[lab-measured] Ta3N5: density = 9.85 g/cm³
[lab-measured] Pu (beta, body-centered monoclinic, calculated from unit cell, 463 K): density = 17.7 g/cm³
[lab-measured] CdTb2S4 (I-43d, Th3P4 type): density = 5.8 g/cm³
[lab-measured] Pd3Pb2Te2 (pašavaite, orthorhombic): density = 9.9 g/cm³
[lab-measured] Ca6Si3O11(OH)2 (P-1, dellaite, calculated from cell): density = 2.975 g/cm³
[lab-measured] ZrB2 (hexagonal, theoretical (X-ray) density): density = 6.1 g/cm³
[lab-measured] TiB2 (particulate reinforcement): density = 4.5 g/cm³
[lab-measured] Ba(Ba0.5Re0.5)O3 (perovskite-type): density = 7.396 g/cm³
[lab-measured] CdGaInS4 (hexagonal, calculated from X-ray cell): density = 4.19 g/cm³
[lab-measured] NaHSi2O4(OH)2(H2O)2 (Pmna, kanemite, calculated from X-ray cell): density = 1.933 g/cm³
[lab-measured] Nb (bcc, theoretical density from unit cell, 298 K): density = 8.57 g/cm³
[lab-measured] K4P4O12(H2O)2 (amorphous, listed as specific gravity, 287.65 K): density = 2.264 g/cm³
[lab-measured] PbTe (300 K): density = 8.16 g/cm³
[lab-measured] ZnSe: density = 5.265 g/cm³
[lab-measured] PbZrO3: density = 8.3 g/cm³
[lab-measured] HgTe (F-43m, coloradoite, natural mineral): density = 8.07 g/cm³
[lab-measured] SiO2 (P3121, α-quartz): density = 2.648 g/cm³
[lab-measured] NOClO4(H2O) (solid): density = 2.169 g/cm³
[lab-measured] I (orthorhombic, 299 K): density = 4.953 g/cm³
[lab-measured] ZrC (Fm-3m, NaCl type (B1)): density = 6.73 g/cm³
[lab-measured] TiO2 (P42/mnm, rutile): density = 4.259 g/cm³
[lab-measured] Hf (hexagonal, 298 K): density = 13.3 g/cm³
[lab-measured] CO (solid): density = 0.929 g/cm³
[lab-measured] Ni2SiO4 (Pnma, olivine, from X-ray cell): density = 4.921 g/cm³
[lab-measured] Ag2Se (Im-3m, β, cubic): density = 7.88 g/cm³
[lab-measured] Sb4O4(OH)2SO4 (klebelsbergite): density = 4.62 g/cm³
[lab-measured] Na0.15Ca0.85Al1.85Si2.15O8 (bytownite): density = 2.75 g/cm³
[lab-measured] HgIn2Te4 (defect chalcopyrite structure uncertain): density = 6.3 g/cm³
[lab-measured] AgBiS2 (matildite, calculated from cell): density = 6.99 g/cm³
[lab-measured] ZnS: density = 4.08 g/cm³
[lab-measured] Cd(N3)2 (orthorhombic, 298 K): density = 3.24 g/cm³
[lab-measured] K2TiF6 (P-3m1, trigonal): density = 3.012 g/cm³